[lab-measured] TeO2 (P41212, tetragonal, distorted rutile): unit cell = a = 4.805 Å, c = 7.609 Å
[lab-measured] Pu (Fm-3m, δ, A1 (fcc)): unit cell = a = 4.635 Å
[lab-measured] TiH2 (fcc, made under electron beam, 0.4 Mrad/s): unit cell = a = 4.447 Å
[lab-measured] SiP2 (SiP2(r), GeAs2 type): unit cell = c = 3.436 Å
[lab-measured] Ca(Fe0.5Nb0.5)O3 (perovskite, monoclinic): unit cell = a = 3.89 Å, b = 3.88 Å, c = 3.89 Å
[lab-measured] ZnGa2Se4 (structure assignment uncertain, 298 K): unit cell = a = 5.496 Å, c = 10.99 Å
[lab-measured] CuRb2Cl4(H2O)2: unit cell = a = 7.609 Å, c = 8.042 Å
[lab-measured] Sm (P63/mmc, β, hcp, phase stable above 734 C): unit cell = a = 3.663 Å, c = 5.845 Å